Laboratory data

In the laboratory, H2(UO2)2(AsO4)2(H2O)8 (P4/nmm, at 589 nm, troegerite, synthetic, in the basal plane) shows a refractive index of 1.612.
According to lab measurements, BaCa4Si15O35(H2O)11 (at 589 nm, macdonaldite, middle principal value) has a refractive index of 1.524.
According to lab measurements, Na2Mg(SO4)2(H2O)4 (at 589 nm, greatest principal value) has a refractive index of 1.4869.
According to lab measurements, KSCN (Pbcm, at 589 nm, F5_9, orthorhombic, least principal value) has a refractive index of 1.532.
According to lab measurements, Al2O3 (film, at 488 nm) has a refractive index of 1.677.
According to lab measurements, NaHCa2Al4(CO3)4(OH)10 (at 589 nm, tunisite, in the basal plane) has a refractive index of 1.573.
According to lab measurements, SiO2 (amorphous, film, at 1550 nm) has a refractive index of 1.46.
In the laboratory, Ca2SiO4 (at 589 nm, β, middle principal value) shows a refractive index of 1.722.